Laboratory data

## Au
Experimental results
vacancy formation energy: 20 kcal/mol

## Au (for Au)
Experimental results
vacancy formation energy: 22 kcal/mol

## Pt
Experimental results
vacancy formation energy: 34 kcal/mol

## Au (average of experimental values)
Experimental results
vacancy formation energy: 23 kcal/mol

## Au (for Au)
Experimental results
vacancy formation energy: 22 kcal/mol